Band gap
- RbHg: 0 eV
- Rb2Sn2S8: 2.16 eV